Laboratory data

Ag (freezing point, relative to Au point at 1337.58 K) by measurement -> melting point 1235.2 K